Measured properties

composition, source, refractive index
"(NH4)4Pu(SO4)4(H2O)2 (at 589 nm, middle principal value)", experimental, 1.6
"CaCO3 (R-3c, at 226.5 nm, calcite, relative to air, along c, 288 K)", experimental, 1.5